Laboratory data

As measured, MgI2 (P-3m1, CdI2 type) is found to have a unit cell of a = 4.14 Å.